In the laboratory, Mn (delta) shows a heat of fusion of 12.058 kJ/mol.

According to lab measurements, W (Im-3m, bcc) has a heat of fusion of 46 kJ/mol.